Reported measurements

- Sm2(MoO4)3: melting point (measured) 1130 °C
- Ba (bcc): melting point (measured) 714 °C
- Na2CO3(H2O)10: melting point (measured) 34.2 °C
- PaBr5: melting point (measured) 317 °C
- Hf(BH4)4: melting point (measured) 28.8 °C
- Th2Al3 (incongruent): melting point (measured) 1394 °C
- SiSCl2 (triclinic): melting point (measured) 75 °C
- KGd(WO4)2 (Yb-doped): melting point (measured) 1075 °C
- W2C (congruent, maximum of melting curve): melting point (measured) 2785 °C
- Cu2FeSnS4 (congruent): melting point (measured) 855 °C
- LaAlO3 (Th-doped, up to 2%): melting point (measured) 2080 °C
- Fe (δ (bcc)): melting point (measured) 1534 °C
- XeF4 (monoclinic, triple point): melting point (measured) 117.1 °C
- Pd (freezing point): melting point (measured) 1554 °C
- GeCl4 (β, metastable form): melting point (measured) -52 °C
- ZrCl4 (above sublimation point, under own vapour pressure): melting point (measured) 437 °C
- PbTe (cubic): melting point (measured) 922 °C
- Ni2Si (congruent): melting point (measured) 1290 °C
- KrF2(SbF5)2 (approximate, melt decomposes rapidly): melting point (measured) 50 °C
- MgFe2O4: melting point (measured) 1713 °C
- BiCrO3 (polycrystal, perovskite, under argon): melting point (measured) 1040 °C
- Bi2O3 (δ, cubic fluorite): melting point (measured) 825 °C
- Pt (approximate): melting point (measured) 1750 °C
- Mg(BH4)2(NH3BH3)2 (P212121, orthorhombic): melting point (measured) 48 °C
- Mg (hexagonal): melting point (measured) 651 °C
- CaBr2(H2O)6 (congruent melting of the hydrate): melting point (measured) 34 °C
- Pb(Cd0.5W0.5)O3 (perovskite, approximate value): melting point (measured) 860 °C
- Fe2B (I4/mcm, CuAl2 type): melting point (measured) 1389 °C
- Ti2O3 (R-3c, corundum, approximate): melting point (measured) 1900 °C
- Ca4Al2Fe2O10 (celite): melting point (measured) 1420 °C
- In2ZnCl4: melting point (measured) 200 °C
- Ge (Fd-3m, diamond): melting point (measured) 940 °C